Values from experiment

- PbS (p-type, 300 K): hole mobility (measured) 610 cm²/(V s)
- C (Fd-3m, diamond, lightly doped, 300 K): hole mobility (measured) 1600 cm²/(V s)